Laboratory data

Q: What superconducting temperature has been measured for NbN (fcc)?
A: -258 °C.